Task: give the experimental result for SiC (α, n-type, polycrystalline silicide contact, with CoSi).
Answer: Schottky barrier for electrons 1.05 eV

Q: What Schottky barrier for electrons has been measured for GaAs (n-type, with W, 300 K)?
A: 0.71 eV.

Task: give the experimental result for InP (n-type, approximate value, with Ag).
Answer: Schottky barrier for electrons 0.5 eV

Task: give the experimental result for GaAs (n-type, with Ni).
Answer: Schottky barrier for electrons 0.91 eV